Values from experiment

Be (sublimation enthalpy to gas) | lab-measured | cohesive energy 314 kJ/mol
Po (standard enthalpy of atomization) | lab-measured | cohesive energy 145 kJ/mol